Values from experiment

formula	unit cell (measured)
MnSb2O4 (P42/mbc, schafarzikite type)	a = 8.714 Å, c = 6.001 Å
Li0.6Zn0.5Mn0.7Cr1.2O4 (Fd-3m, cubic spinel)	a = 8.28 Å
GaN (hexagonal, 300 K)	a = 3.189 Å, c = 5.182 Å
FeSn2 (I4/mcm, C16)	a = 6.542 Å, c = 5.326 Å
KFeS2 (F5a type)	a = 7.079 Å, b = 11.304 Å, c = 5.398 Å
Gd2.91Sc1.84Al3.25O12 (Ia-3d, garnet, Czochralski crystal grown from congruent composition)	a = 12.378 Å
YFe2O4 (R-3m, (1,1)-type)	a = 3.518 Å
Mn5C2 (Mn5C2 type)	a = 5.09 Å, b = 4.57 Å, c = 11.66 Å